Values from experiment

compound	heat of adsorption (measured) [kcal/mol]
Pt ((111) face, binding energy of adsorbate to surface, for H)	57